Q: What transition pressure has been measured for H2O (ice I, to ice III, 251 K)?
A: 2.08 kbar.

Task: give the experimental result for RbI (Fm-3m, NaCl structure, to CsCl structure, approximate, 298 K).
Answer: transition pressure 3.9 kbar

Q: What transition pressure has been measured for Ce (γ, to α (isostructural volume collapse), 298 K)?
A: 8 kbar.